Experimental results

ZnSe (with ZnTe) | experimental | size of the valence band offset 0.98 eV
ZnSe ((110) face, crystalline Ge on ZnSe(110), with Ge, Ge's edge is higher) | experimental | size of the valence band offset 1.52 eV
ZnTe (approximate value, with ZnSe) | experimental | size of the valence band offset 0.8 eV
InAs (InAs grown on GaSb, with GaSb) | experimental | size of the valence band offset 0.51 eV
ZnSe ((100) face, crystalline ZnSe on GaAs(100), with GaAs, GaAs's edge is higher) | experimental | size of the valence band offset 1.25 eV
Ge (with InP) | experimental | size of the valence band offset 0.64 eV
Al2O3 (ALD Al2O3, with Al0.25Ga0.75N, Al0.25Ga0.75N's edge is higher) | experimental | size of the valence band offset 1.2 eV
Al0.9Ga0.1As (with GaAs) | experimental | size of the valence band offset 0.5 eV
InN ((000-1) face, wurtzite, N-polar, includes polarization effects, with AlN, InN's edge is higher) | experimental | size of the valence band offset 1.8 eV
Si (strained Si on Ge(001), calculated deformation potentials used, with Ge) | experimental | size of the valence band offset 0.17 eV
Si (amorphous, film, hydrogenated a-Si:H on crystalline Si, a-Si:H edge lower, weighted average over dopings and thicknesses, with Si) | experimental | size of the valence band offset 0.458 eV
GaSb ((110) face, amorphous Ge on GaSb(110), staggered gaps, with Ge, Ge's edge is higher) | experimental | size of the valence band offset 0.2 eV
Si (hole barrier from Si valence band into thermal oxide valence band, with SiO2, Si's edge is higher) | experimental | size of the valence band offset 4.7 eV
CdS (with Si) | experimental | size of the valence band offset 1.55 eV
HfO2 (film, plasma-enhanced ALD film, with GaN, GaN's edge is higher) | experimental | size of the valence band offset 1.4 eV
GaP ((110) face, amorphous Ge on GaP(110), with Ge, Ge's edge is higher) | experimental | size of the valence band offset 0.8 eV